Experimental results

[lab-measured] Fe7S8 (pyrrhotite): Curie temperature = 578 K
[lab-measured] Rb2CrCl4 (I4/mmm, K2NiF4 type): Curie temperature = 52.4 K
[lab-measured] Ca2FeMoO6: Curie temperature = 365 K
[lab-measured] Er0.187Ho0.813Rh4B4 (reentrant superconductor, ferromagnetic transition): Curie temperature = 5 K
[lab-measured] Sr1.85Eu0.15FeMoO6 (Fm-3m, cubic double perovskite, 21.20% Fe/Mo antisite defects): Curie temperature = 416 K
[lab-measured] YNi5 (amorphous, film, sputtered amorphous alloy): Curie temperature = 27 K
[lab-measured] FeCr2S4 (Fd-3m, spinel): Curie temperature = 190 K
[lab-measured] La2SrFe2CoO9 (Immm, polycrystal, orthorhombic perovskite, approximate, from magnetization at 50 Oe): Curie temperature = 260 K
[lab-measured] CoCrFeNi: Curie temperature = 130 K
[lab-measured] La0.83Sr0.13MnO2.98 (rhombohedral perovskite, onset of ordering, at 100 G): Curie temperature = 334 K
[lab-measured] La0.7Sr0.3Mn0.5Co0.5O3 (polycrystal): Curie temperature = 193 K
[lab-measured] EuAg0.67Si1.33 (P6/mmm, AlB2 type): Curie temperature = 34 K
[lab-measured] FeCr2S4 (Fd-3m, spinel, approximate): Curie temperature = 180 K
[lab-measured] NdOs2Si2: Curie temperature = 29 K
[lab-measured] Co2B (I4/mcm, Al2Cu type): Curie temperature = 429 K
[lab-measured] Gd2Fe17: Curie temperature = 475 K